Reported measurements

compound, source, shear modulus [GPa]
Sn (bc tetragonal), measured, 19
"InAs (F-43m, zincblende, equals (C11-C12)/2)", measured, 19
Al2O3, measured, 162
"Hf (hcp, 293 K)", measured, 54.2
"NaCl (halite, Voigt-Reuss-Hill average, 298 K)", measured, 14.4
"Ti2AlC0.5N0.5 (MAX phase, hexagonal)", measured, 123
"KNiF3 (Pm-3m, cubic perovskite, Hill average of measured single-crystal elastic constants, 298 K)", measured, 45.6
"W (polycrystal, 298 K)", measured, 148.47
"Cu0.7Zn0.3 (yellow brass, nominal 70 Cu 30 Zn)", measured, 38
Co (α (hexagonal)), measured, 82
Mg, measured, 19.3
"HfC (polycrystal, C/Hf 0.967, adjusted to zero porosity, 298 K)", measured, 193
BeO, measured, 159
"SiO2 (amorphous, glass)", measured, 31
KCl (800 K), measured, 6.67
Fe (bcc), measured, 82